Reported measurements

Experiments find that Gd (sublimation enthalpy) has a cohesive energy of 400 kJ/mol.

Experiment gives Fe (heat of sublimation at 298 K, 298 K) a cohesive energy of 416 kJ/mol.

Experiment gives Rb (enthalpy of atomization at room temperature, 298 K) a cohesive energy of 81 kJ/mol.

Experiments find that Lu (hexagonal close-packed, sublimation enthalpy, 298 K) has a cohesive energy of 428 kJ/mol.